Laboratory data

formula	longitudinal speed of sound (experimental) [km/s]
KMg3AlSi3O10(OH)2 (phlogopite, sample of density 2.80 g/cm3, along [011])	5.85
Tl3AsSe3 (along c, 293 K)	2.1
Mg0.807Fe0.193SiO3 (orthopyroxene (bronzite), natural mineral, isotropic average)	7.78
Be4B (ceramic, contains BeO and BeB2 impurities, some porosity)	12.75
GaAs (F-43m, zincblende, along [001], 298 K)	4.73
TiC (ceramic)	10.12
PbNb2O6 (piezoelectric transducer material, density 5.9 g/cm3)	2.7
Al (along [111], 298 K)	6.473